formula, source, diffusion prefactor D0 [cm²/s]
"KBr (for Br, 843 to 973 K)", measured, 0.006
"Ni (for N, 423 to 773 K)", measured, 3e-06
"Ni (chemical diffusion, 0-5 at% W, for W, 1373 to 1573 K)", measured, 0.86
"Fe (Im-3m, α, for C, 473 to 1073 K)", measured, 0.04
"La (Fm-3m, β (fcc, A1), for La, 923 to 1123 K)", measured, 1.5
"Fe (for Al, 1223 to 1373 K)", measured, 0.72
"CsI (for Tl, 713 to 843 K)", measured, 0.09
"ZrSiO4 (I41/amd, zircon, dry, for O)", measured, 1.3
"Ge (for He, 1068 to 1145 K)", measured, 0.0061
"Ni0.4728Ga0.5272 (polycrystal, for Ni, 1083 to 1384 K)", measured, 0.12
"InAs (for Cu, 798 to 1163 K)", measured, 0.022
"Mo0.2Nb0.8 (chemical interdiffusion, for Mo, 1673 to 2648 K)", measured, 14